Reported measurements

Pt (Fm-3m, fcc) | measured | linear thermal expansion coefficient 9.5 10⁻⁶/K
Ge0.1Se0.9 (amorphous) | measured | linear thermal expansion coefficient 37.1 10⁻⁶/K
Al2O3 (ceramic, 99.6% pure, 3.88 g/cm3, 298 to 1073 K) | measured | linear thermal expansion coefficient 8 10⁻⁶/K
Ba (100 K) | measured | linear thermal expansion coefficient 17.5 10⁻⁶/K